Table 9. Band gap of some solids
Material	Eg (eV)
CeRh₂Si₂	0
zinc silicon phosphide	2.1
rhenium monosilicide (ReSi)	0
Si₆O₃H₆	2.6